Experimental results

Fe2P (hexagonal) was studied experimentally, and its saturation moment per atom equals 0.98 μB.